Values from experiment

compound & method & effective paramagnetic moment [μB] \\
\hline
TbCoSi3 (for Tb) & experiment & 9.3 \\
Cr2(SO4)3(H2O)6 (for Cr) & experiment & 3.9 \\
NdPdSb (P63/mmc, CaIn2 type, for Nd) & experiment & 3.71 \\
PrNi (Curie-Weiss, paramagnetic state, for Pr) & experiment & 3.9 \\